When RhThSb (F-43m, MgAgAs type) is measured, the unit cell is a = 6.663 Å.
Researchers measured Li2TiF6 (P-31m, Li2ZrF6 type, high-pressure phase) and found that its unit cell is a = 4.88 Å, c = 4.55 Å.
When SmCo12B6 (R-3m, SrNi12B6 type, 298 K) is measured, the unit cell is c = 7.458 Å.
Researchers measured La(OH)2Cl (1s monoclinic) and found that its unit cell is c = 6.901 Å.
Researchers measured GaPO4 (GaPO4-25 (ATV framework), orthorhombic, microporous framework, template removed by heating GaPO4-21) and found that its unit cell is a = 8.4 Å, b = 18.5 Å, c = 15 Å.
When KNbO3 (phase III, orthorhombic, 295 K) is measured, the unit cell is a = 3.973 Å, b = 5.695 Å, c = 5.721 Å.
When Sr5(PO4)3Cl (apatite) is measured, the unit cell is a = 9.87 Å, c = 7.19 Å.
When CaSiO3 (monoclinic) is measured, the unit cell is a = 6.839 Å, b = 11.87 Å, c = 19.631 Å.